Laboratory data

As measured, Fe (α, for H) is found to have an activation energy of diffusion of 8.2 kJ/mol.
As measured, Fe (Fm-3m, γ (fcc), for C) is found to have an activation energy of diffusion of 157 kJ/mol.
As measured, Al0.908Zn0.092 (for Zn, 633 to 848 K) is found to have an activation energy of diffusion of 113 kJ/mol.
Fe (bcc, for N) was studied experimentally, and its activation energy of diffusion equals 77 kJ/mol.
Fe3Al (A2/B2, approximate composition, for In) was studied experimentally, and its activation energy of diffusion equals 214 kJ/mol.
As measured, SiO2 (quartz, for Li, along c) is found to have an activation energy of diffusion of 86 kJ/mol.
As measured, CaTiSiO5 (titanite, 3He, for He) is found to have an activation energy of diffusion of 184 kJ/mol.
As measured, Fe (Im-3m, α, for N) is found to have an activation energy of diffusion of 74 kJ/mol.
Cu (for Nb, 1080 to 1179 K) was studied experimentally, and its activation energy of diffusion equals 251 kJ/mol.
As measured, Mo (bcc, for Mo, 2428 to 2813 K) is found to have an activation energy of diffusion of 460 kJ/mol.
Nb3Sn (Nb-Sn interdiffusion, from two temperatures, numerical inverse analysis of profiles, for Sn, 1373 to 1473 K) was studied experimentally, and its activation energy of diffusion equals 232 kJ/mol.
Cr0.2Ni0.8 (polycrystal, for Cr, 1123 to 1473 K) was studied experimentally, and its activation energy of diffusion equals 264 kJ/mol.
As measured, Fe (Im-3m, bcc, fully ordered ferromagnetic state, extrapolated to 0 K, for Fe) is found to have an activation energy of diffusion of 290 kJ/mol.
As measured, Zr (β, for Co, 1193 to 1873 K) is found to have an activation energy of diffusion of 91 kJ/mol.
As measured, InAs (for As, 1000 to 1200 K) is found to have an activation energy of diffusion of 432 kJ/mol.
CaTiSiO5 (titanite, 3He, for He) was studied experimentally, and its activation energy of diffusion equals 148 kJ/mol.
CoCrFeMnNi (for Mn) was studied experimentally, and its activation energy of diffusion equals 288 kJ/mol.
As measured, Co (for Co, 1300 to 1600 K) is found to have an activation energy of diffusion of 260 kJ/mol.
NaAlSiO4 (nepheline, for He) was studied experimentally, and its activation energy of diffusion equals 131 kJ/mol.
Fe0.95Si0.05 (α, chemical interdiffusion, for Si, 1073 to 1673 K) was studied experimentally, and its activation energy of diffusion equals 247 kJ/mol.
As measured, Cd (hcp, for Cd, along c, 420 to 587 K) is found to have an activation energy of diffusion of 78 kJ/mol.
As measured, Fe3Al (Fm-3m, DO3, for Fe) is found to have an activation energy of diffusion of 278 kJ/mol.
Ti (β, technical titanium in air, for O) was studied experimentally, and its activation energy of diffusion equals 138 kJ/mol.
As measured, Fe (γ (fcc), for N) is found to have an activation energy of diffusion of 146 kJ/mol.